When BaTiO3 is measured, the piezoelectric coefficient d33 is 84 pC/N.
When Na0.475Bi0.475Ba0.05TiO3 (rhombohedral, [001]c-poled, multidomain) is measured, the piezoelectric coefficient d33 is 360 pC/N.
Researchers measured LiTaO3 (trigonal) and found that its piezoelectric coefficient d33 is 6 pC/N.
When Na0.5Bi0.5TiO3 (ceramic) is measured, the piezoelectric coefficient d33 is 81 pC/N.
When CaBi4Ti4O15 (bismuth layer (Aurivillius), Mn-modified, approximate, 298 K) is measured, the piezoelectric coefficient d33 is 14 pC/N.
Researchers measured K0.475Na0.475Li0.05NbO3 ((001) plate, along [001]) and found that its piezoelectric coefficient d33 is 405 pC/N.
Researchers measured BaTiO3 (ceramic, tetragonal perovskite, poled) and found that its piezoelectric coefficient d33 is 190 pC/N.
Researchers measured Pb(Zn0.3067Nb0.6133Ti0.08)O3 (rhombohedral perovskite, approximate; effective d33 along nonpolar direction, along [001]) and found that its piezoelectric coefficient d33 is 2500 pC/N.
Researchers measured Ba0.85Ca0.15Zr0.1Ti0.9O3 (ceramic, doped with 0.1% Sb2O3) and found that its piezoelectric coefficient d33 is 556 pC/N.
When Bi0.5Na0.5TiO3 (ceramic, perovskite) is measured, the piezoelectric coefficient d33 is 70 pC/N.
Researchers measured BaTiO3 ([111]-poled, engineered domains, neutral walls, domain size 15 um, along [111]) and found that its piezoelectric coefficient d33 is 274 pC/N.
When PbZr0.45Ti0.55O3 (film, oriented film on substrate, along [100]) is measured, the piezoelectric coefficient d33 is 80 pC/N.
When Bi0.5Na0.5TiO3 is measured, the piezoelectric coefficient d33 is 73 pC/N.
Researchers measured (K0.55Na0.45)0.965Li0.035Nb0.8Ta0.2O3 and found that its piezoelectric coefficient d33 is 262 pC/N.
When KNbO3 (ceramic, orthorhombic perovskite, poled, 97% dense, 298 K) is measured, the piezoelectric coefficient d33 is 105 pC/N.
When Bi0.7035Ba0.33Fe0.6499Ga0.0201Ti0.33O3 (ceramic, nominal composition with excess Bi) is measured, the piezoelectric coefficient d33 is 402 pC/N.
Researchers measured BaTiO3 (ceramic, 3 at.% Li-doped, poled, 96.9% dense) and found that its piezoelectric coefficient d33 is 260 pC/N.
Researchers measured ZnO (P63mc, wurtzite, bulk) and found that its piezoelectric coefficient d33 is 12.3 pC/N.
Researchers measured BaTiO3 and found that its piezoelectric coefficient d33 is 85.6 pC/N.
When Pb5Nb10O30 (ceramic, tungsten bronze, 298 K) is measured, the piezoelectric coefficient d33 is 85 pC/N.
Researchers measured Pb(Ti0.465Zr0.535)O3 (ceramic, poled, near phase boundary, highest value) and found that its piezoelectric coefficient d33 is 200 pC/N.
Researchers measured (K0.44Na0.52Li0.04)(Nb0.86Ta0.10Sb0.04)O3 (ceramic, <001> textured, 91% orientation degree, along [001]) and found that its piezoelectric coefficient d33 is 416 pC/N.
When (Bi0.98Na0.755K0.15Li0.075)0.5Ba0.02TiO3 is measured, the piezoelectric coefficient d33 is 205 pC/N.
When K0.44Na0.52Li0.04Nb0.84Ta0.10Sb0.06O3 (ceramic, perovskite, approximate value) is measured, the piezoelectric coefficient d33 is 300 pC/N.